Laboratory data

[measured] Si (sublimation enthalpy to Si gas at 1300-1400 C, 1573 to 1673 K): cohesive energy = 443 kJ/mol
[measured] Be (enthalpy of atomisation at 298 K, 298 K): cohesive energy = 326 kJ/mol
[measured] Rh (standard enthalpy of atomization): cohesive energy = 557 kJ/mol
[measured] Os (sublimation enthalpy to atoms at 298 K, 298 K): cohesive energy = 787 kJ/mol
[measured] Ce (enthalpy of sublimation): cohesive energy = 422.6 kJ/mol
[measured] Mg (standard enthalpy of atomization): cohesive energy = 147.1 kJ/mol
[measured] Bi (enthalpy of atomization at 298 K, 298 K): cohesive energy = 208 kJ/mol
[measured] Ca (standard enthalpy of atomisation): cohesive energy = 177.8 kJ/mol